| formula | resistivity [μΩ cm], experimental |
|---|---|
| Nb (Im-3m, bcc, 2000 K) | 72 |
| Ga (principal value rho22, along Z2, 298 K) | 17 |
| NbC0.50 (hexagonal, 293 K) | 144 |
| Fe0.011Ni0.989 (273 K) | 7.2 |
| Al (film, thin-film electrode metal) | 3.1 |
| CoSi2 (film, epitaxial layer about 20 nm thick on Si(100), 298 K) | 14 |
| Gd (approximate, 295 K) | 140 |
| Am (P63/mmc, α-La type, 298 K) | 71 |
| Co2Si (film, typical value for thermally formed silicide) | 70 |
| Ru (293 K) | 7.3 |
| Cu (bulk, approximate value) | 1.7 |
| Ta (298 K) | 13 |